Values from experiment

By experiment, one obtains for P (film, black phosphorus (phosphorene), 4 layers thick, photoluminescence peak, photoluminescence) an optical gap of 0.84 eV.
By experiment, one obtains for In2O3 (film, thermally evaporated, undoped) an optical gap of 3.56 eV.
By experiment, one obtains for ZnO (film, Al-doped, sputtered in pure Ar (nitrogen series), Tauc plot) an optical gap of 3.39 eV.
By experiment, one obtains for TiO2 (amorphous, film, direct Tauc plot, as-deposited at 200 °C on glass, Tauc plot) an optical gap of 3.52 eV.
Measurements on Sr1.3Pb0.7GeSe4 (powder) yield an optical gap of 1.65 eV.
By experiment, one obtains for ZnO (film, seed layer, direct allowed Tauc plot, UV-Vis Tauc plot) an optical gap of 3.22 eV.
By experiment, one obtains for ZnO (film, direct, as prepared at room temperature, Tauc plot) an optical gap of 3.0 eV.
By experiment, one obtains for V2O5 (film, spray pyrolysis, highest substrate temperature) an optical gap of 2.22 eV.
By experiment, one obtains for CdS (film, chemical bath film, annealed in N2-O2, UV-visible transmission) an optical gap of 2.28 eV.
Measurements on Ta2O5 (film, absorption threshold) yield an optical gap of 4.6 eV.
By experiment, one obtains for Si0.81H0.19 (amorphous, film, a-Si:H, 19 at.% H by infrared, light-soaked, deposited at 275 C, Tauc plot) an optical gap of 1.74 eV.
By experiment, one obtains for CdS (film, absorption threshold) an optical gap of 2.4 eV.
Measurements on Si (minimum photon energy for interband absorption, 298 K) yield an optical gap of 1.05 eV.
Measurements on FeSi2 (film, β, direct, ion-beam-synthesised continuous layer, optical transmission, 80 K) yield an optical gap of 0.9 eV.
By experiment, one obtains for TaON (powder, β, analysed composition TaO1.24N0.84, defective) an optical gap of 2.49 eV.
Measurements on LaCuOS (tetragonal, direct) yield an optical gap of 3.14 eV.
By experiment, one obtains for Ca0.625Bi0.25MoO4 (ceramic, indirect, diffuse reflectance Tauc plot) an optical gap of 2.58 eV.
By experiment, one obtains for Si0.774C0.226 (amorphous, film, hydrogenated a-SiC:H, glow discharge, deposited at 260 C, Tauc plot) an optical gap of 1.95 eV.
Measurements on SrTiO3 (optical absorption, 300 K) yield an optical gap of 3.4 eV.
Measurements on TiO2 (film, N-S co-doped sol-gel, iron-oxide contaminated, on hydroxylated/passivated stainless steel, diffuse reflectance) yield an optical gap of 2.9 eV.
By experiment, one obtains for C60 (fullerene) an optical gap of 1.8 eV.
Measurements on TiO2 (I41/amd, film, anatase, one layer, 62 nm, annealed at 600 C, 15% porosity, Tauc plot) yield an optical gap of 3.74 eV.
By experiment, one obtains for Cr2O3 (film, deposited on unheated substrate) an optical gap of 2.67 eV.
By experiment, one obtains for CdS (film, hexagonal, direct, chemical bath deposited, annealed in air with CdCl2, average over bath pH 8.3-10.5, Tauc plot) an optical gap of 2.31 eV.
Measurements on BiOCl (powder, nanostructured powder, 3.918 m2/g, UV-vis Tauc plot) yield an optical gap of 3.21 eV.
Measurements on MoO3 (film, hexagonal h-MoO3, indirect, grown on wood at pH 1.5, UV-vis Tauc plot) yield an optical gap of 2.93 eV.
By experiment, one obtains for Y2Mo3O12 (undoped, sol-gel sample, absorbs water, optical absorption) an optical gap of 4.1 eV.
Measurements on ZnO (hydrothermal nanostructured sample, UV-visible absorption, 298 K) yield an optical gap of 3.16 eV.
Measurements on CdS (film, cubic (zincblende), chemical bath deposited on ITO, annealed in H2 at 250 C, optical transmission and reflection, 298 K) yield an optical gap of 2.37 eV.
Measurements on AgGaGe4Se10 (150 K) yield an optical gap of 2.35 eV.
Measurements on Cu2O (conventional value) yield an optical gap of 2.1 eV.
Measurements on Si (amorphous, film, hydrogenated a-Si:H, about 4% H, LPCVD, photothermal deflection spectroscopy) yield an optical gap of 1.75 eV.